Q: What thermal conductivity has been measured for Al2O3 (reinforcement particles)?
A: 30 W/(m K).

Q: What thermal conductivity has been measured for BeO (ceramic, 99.5% pure, 423 K)?
A: 181 W/(m K).

Q: What thermal conductivity has been measured for Sn (from fitted correlation, 200 K)?
A: 73 W/(m K).

Task: give the experimental result for Si3N4 (ceramic, β, reaction-bonded and post-sintered with oxide sintering additives, grain boundary phase crystallised by controlled cooling).
Answer: thermal conductivity 182 W/(m K)